TlNbWO6 (ceramic, pyrochlore-related, for Tl, 573 to 973 K) | measured | activation energy of ionic conduction 5.4 kcal/mol
KHF2 (same in alpha and beta phases, for H) | measured | activation energy of ionic conduction 21.4 kcal/mol
(NH4)2SO4 (along b, 201 to 473 K) | measured | activation energy of ionic conduction 17.5 kcal/mol
K0.75Rb0.25Ag4I5 (α, approximate, above the α transition, for Ag) | measured | activation energy of ionic conduction 3 kcal/mol
Zr0.9Sc0.2O2.1 (ZrO2 + 10 mol% Sc2O3, for O) | measured | activation energy of ionic conduction 14.9 kcal/mol
KH2PO4 (intrinsic, high temperature, for H) | measured | activation energy of ionic conduction 18 kcal/mol
CuTeBr (for Cu, 298 K) | measured | activation energy of ionic conduction 11.7 kcal/mol
NaAl11O17 (beta-alumina, for Na) | measured | activation energy of ionic conduction 3.79 kcal/mol